Reported measurements

## TiCl2 (298 K)
Measured results
formation enthalpy: -122.4 kcal/mol

## CaCO3 (R-3c, calcite, 291 K)
Measured results
formation enthalpy: -289.3 kcal/mol

## NaCd5
Measured results
formation enthalpy: -12.5 kcal/mol

## IrO2 (298 K)
Measured results
formation enthalpy: -58 kcal/mol

## PbCO3 (cerussite)
Measured results
formation enthalpy: -167.2 kcal/mol

## FeP (298 K)
Measured results
formation enthalpy: -30 kcal/mol

## Ni(NO3)2 (298 K)
Measured results
formation enthalpy: -99.2 kcal/mol

## ZnI2 (298 K)
Measured results
formation enthalpy: -49.8 kcal/mol

## Ni(OH)2 (298 K)
Measured results
formation enthalpy: -129.1 kcal/mol

## AgSCN
Measured results
formation enthalpy: 21.9 kcal/mol

## Th(SO4)2(H2O)4 (298 K)
Measured results
formation enthalpy: -882.7 kcal/mol

## P3N3Cl6 (relative to white phosphorus)
Measured results
formation enthalpy: -194.1 kcal/mol